Experimental results

By experiment, one obtains for Pd ((100) face, flat surface, zero coverage limit, for Xe) a heat of adsorption of 37 kJ/mol.
Measurements on Pt ((100) face, initial desorption energy, strongest binding state, for CO) yield a heat of adsorption of 134 kJ/mol.
Measurements on Ta (film, initial heat, for O2, 300 K) yield a heat of adsorption of 890 kJ/mol.
By experiment, one obtains for FeSbO4 (powder, but-1-ene, weak reversible adsorption, for C4H8) a heat of adsorption of 50 kJ/mol.
By experiment, one obtains for W (physisorption, for Kr) a heat of adsorption of 19 kJ/mol.
Measurements on Pt ((110) face, initially clean surface, for NO) yield a heat of adsorption of 160 kJ/mol.
Measurements on SiO2 (powder, silicalite-1 (MFI), for O2, 300 K) yield a heat of adsorption of 16 kJ/mol.
Measurements on Ta (initial heat of chemisorption, for C2H4) yield a heat of adsorption of 577 kJ/mol.
Measurements on W ((111) face, desorption energy at coverage 0.0025, for Xe, 104 K) yield a heat of adsorption of 43 kJ/mol.